Values from experiment

Experiment gives MoS2 (monolayer, K valley, electron density 1-5e12 cm-2) an electron mass of 0.7 m_e.
Experiment gives Ga0.41In0.59Sb (polycrystal, 300 K) an electron mass of 0.0215 m_e.
Experiments find that CdS (P63mc, wurtzite) has an electron mass of 0.171 m_e.
Experiments find that GaAs (conduction band minimum at Gamma) has an electron mass of 0.067 m_e.